- Mn(UO2)2(PO4)2(H2O)8 (lehnerite, P21/n setting): unit cell (measured) a = 7.04 Å, b = 17.16 Å, c = 6.95 Å
- YB68: unit cell (measured) a = 23.4 Å